Measured properties

## NaCa3(UO2)(CO3)3(SO4)F(H2O)10 (at 589 nm, schroeckingerite, middle principal value)
Experimental results
refractive index: 1.543

## LiB3O5
Experimental results
refractive index: 1.6

## (UO3)5(SiO2)2(H2O)6 (Fddd, at 589 nm, soddyite, greatest principal value)
Experimental results
refractive index: 1.712

## Ca4MgAl4(PO4)6(OH)4(H2O)12 (C2, at 589 nm, montgomeryite, middle principal value)
Experimental results
refractive index: 1.579

## Pt (at 886 nm)
Experimental results
refractive index: 3.1

## PbS (rock salt)
Experimental results
refractive index: 4

## K2FeCl5(H2O) (at 589 nm, erythrosiderite)
Experimental results
refractive index: 1.75

## CsI (extrapolated to infinite wavelength, coordination number 8)
Experimental results
refractive index: 1.743

## KAlSiO4 (at 589 nm, kalsilite, hexagonal, in the basal plane)
Experimental results
refractive index: 1.542

## SbSI (at 633 nm, least principal value)
Experimental results
refractive index: 2.87

## MgO (at 404.7 nm, 297.65 K)
Experimental results
refractive index: 1.7611

## Zn2(AsO4)(OH) (at 589 nm, adamite, natural, Mapimi, Mexico, least principal value)
Experimental results
refractive index: 1.722

## Na2Mg(SO4)2(H2O)5 (at 589 nm, konyaite, least principal value)
Experimental results
refractive index: 1.464

## Ca2Y2Al4(SiO4)4O2(OH)2 (P21/c, at 589 nm, pilawite-(Y), natural mineral, least principal value)
Experimental results
refractive index: 1.743

## MgCrO4(H2O)7 (at 656.3 nm, orthorhombic, least principal value)
Experimental results
refractive index: 1.5131

## Y2O3 (at 4000 nm, 295 K)
Experimental results
refractive index: 1.859

## CaMoO4 (I41/a, at 589 nm, powellite, pink synthetic, presumably rare-earth doped, in the basal plane)
Experimental results
refractive index: 1.974

## Fe2AsO4SO4(OH)(H2O)5 (at 589 nm, sarmientite, middle principal value)
Experimental results
refractive index: 1.635

## CdSnP2 (I-42d, at 1600 nm, chalcopyrite)
Experimental results
refractive index: 3.1

## CaMgFe(PO4)2(OH)(H2O)4 (Pbca, at 589 nm, segelerite, least principal value)
Experimental results
refractive index: 1.618

## Ca3(PO4)2 (at 589 nm, middle principal value)
Experimental results
refractive index: 1.5891

## (NH4)5Fe3(SO4)6O(H2O)7 (P-1, at 589 nm, carlsonite, least principal value)
Experimental results
refractive index: 1.576

## FeSO4(H2O)7 (P21/c, at 589 nm, melanterite, synthetic, least principal value)
Experimental results
refractive index: 1.4713

## MgF2 (at 580 nm, birefringent)
Experimental results
refractive index: 1.377

## ZnS (polycrystal, at 3000 nm, CVD, 298 K)
Experimental results
refractive index: 2.2572

## Gd2Ge2O7
Experimental results
refractive index: 1.922

## Hg(CN)2 (at 589 nm, least principal value)
Experimental results
refractive index: 1.492

## SiO2 (at 50000 nm, α-quartz, in the basal plane)
Experimental results
refractive index: 2.214

## TiO2 (I41/amd, at 550 nm, anatase)
Experimental results
refractive index: 2.54

## LiAlSi4O10 (at 589 nm, petalite, single listed index)
Experimental results
refractive index: 1.51

## AlN (film)
Experimental results
refractive index: 2

## NH4Br (at 589 nm, solid, cubic)
Experimental results
refractive index: 1.711